Task: give the experimental result for PbTe (rock salt, direct, 298 K).
Answer: band gap 0.3 eV

Task: give the experimental result for Cs2Hg3Se4.
Answer: band gap 2.1 eV

Task: give the experimental result for Cu3SbSe4 (reported gaps scatter widely, probably defects, absorption, 300 K).
Answer: band gap 0.3 eV

Task: give the experimental result for CuGaS2 (I-42d, direct, A transition, E parallel c, stoichiometric yellow crystal, reflection, 110 K).
Answer: band gap 2.5 eV

Task: give the experimental result for CuGaSe2 (from A exciton series, wavelength-modulated reflectivity, 10 K).
Answer: band gap 1.8 eV

Task: give the experimental result for LiGaTe2.
Answer: band gap 2.3 eV

Task: give the experimental result for BN (F-43m, cubic).
Answer: band gap 7.0 eV

Q: What band gap has been measured for In0.72Ga0.28As0.61P0.39 (direct, 300 K)?
A: 0.9 eV.